Values from experiment

Experiments find that TlBr (Pm-3m, CsCl type, 298 K) has a Debye temperature of 126 K.